According to lab measurements, Bi2Sr2CuO6 (2201) has a superconducting temperature of 12 K.